Values from experiment

Task: give the experimental result for ThSiO4 (P21/c, β (huttonite, monazite type), incongruent (peritectic)).
Answer: melting point 1980 °C

Q: What melting point has been measured for RbCr(SO4)2(H2O)12 (Pa-3, alum)?
A: 107 °C.

Task: give the experimental result for CdSe (P63mc, wurtzite).
Answer: melting point 1240 °C

Task: give the experimental result for Ca5(PO4)3F (Nd-doped laser crystal).
Answer: melting point 1700 °C

Q: What melting point has been measured for Mn3O4?
A: 1590 °C.

Q: What melting point has been measured for Mg2SiO4?
A: 1890 °C.

Task: give the experimental result for V.
Answer: melting point 1890 °C

Q: What melting point has been measured for TbTl (congruent)?
A: 1300 °C.

Task: give the experimental result for K2CrO4.
Answer: melting point 971 °C

Q: What melting point has been measured for Al?
A: 660 °C.

Task: give the experimental result for YCl3.
Answer: melting point 710 °C

Task: give the experimental result for AlCl3 (sublimes).
Answer: melting point 192 °C